Table 7. Band gap of some solids
Material	E_g (eV)
cadmium thiogermanate (Cd4GeS6)	2.52
CeRu2Ge2	0
Cu6GeWSe8	1.59
ZGP	2.2
HgEuGeSe4	1.97
GeSbBiTe4	0.2